{"formula": "SrO (Fm-3m, rock salt, from stiffness constants, along [100])", "source": "lab-measured", "Poisson's ratio": 0.21}
{"formula": "CeO2 (fluorite, 298 K)", "source": "lab-measured", "Poisson's ratio": 0.3}
{"formula": "Nb4AlC3 (413 MAX phase, along c)", "source": "lab-measured", "Poisson's ratio": 0.15}
{"formula": "Ba (bcc)", "source": "lab-measured", "Poisson's ratio": 0.28}